Values from experiment

## Pb2Bi2Te5
Lab-measured results
heat of fusion: 185 kJ/mol

## Fe (δ)
Lab-measured results
heat of fusion: 13.77 kJ/mol

## N2 (solid)
Lab-measured results
heat of fusion: 0.7208 kJ/mol

## PbBr2 (Pnma, C23)
Lab-measured results
heat of fusion: 18.5 kJ/mol

## SnCl2 (rhombic)
Lab-measured results
heat of fusion: 12.55 kJ/mol

## SnI4
Lab-measured results
heat of fusion: 19 kJ/mol

## S (β)
Lab-measured results
heat of fusion: 1.718 kJ/mol

## In
Lab-measured results
heat of fusion: 3.3 kJ/mol

## CsCl
Lab-measured results
heat of fusion: 21.8 kJ/mol

## Mn
Lab-measured results
heat of fusion: 12.13 kJ/mol

## Sn (β)
Lab-measured results
heat of fusion: 7.029 kJ/mol

## Pb
Lab-measured results
heat of fusion: 4.6 kJ/mol